Reported measurements

[lab-measured] Mg (291 K): heat capacity = 25.4 J/(mol K)
[lab-measured] TiO2 (tetragonal): heat capacity = 55.2 J/(mol K)